Laboratory data

## CoS
Measured results
cohesive energy: 805 kJ/mol